Laboratory data

Task: give the experimental result for Ru (298 K).
Answer: Poisson's ratio 0.31

Q: What Poisson's ratio has been measured for V (873 K)?
A: 0.36.

Q: What Poisson's ratio has been measured for B4C?
A: 0.21.

Task: give the experimental result for WC.
Answer: Poisson's ratio 0.18

Q: What Poisson's ratio has been measured for LaB6 (single-crystal value, equals c12/(c11+c12), along [100], 200 K)?
A: 0.036.

Task: give the experimental result for Zn (drawn, 298 K).
Answer: Poisson's ratio 0.27

Task: give the experimental result for Ti (>99% pure).
Answer: Poisson's ratio 0.34

Task: give the experimental result for SiO2 (amorphous, quartz fibre).
Answer: Poisson's ratio 0.17

Task: give the experimental result for MgGa2O4 (Fd-3m, spinel, calculated from measured stiffnesses, along [100], 298 K).
Answer: Poisson's ratio 0.35

Q: What Poisson's ratio has been measured for Y3Al5O12 (ceramic)?
A: 0.25.

Task: give the experimental result for Ba0.075Sr0.025Yb0.1Co4Sb12 (Im-3, polycrystal, filled skutterudite, 99.4% dense, ball milled and hot pressed, 298 K).
Answer: Poisson's ratio 0.22

Task: give the experimental result for SiO2 (amorphous, Corning 7940 fused silica).
Answer: Poisson's ratio 0.17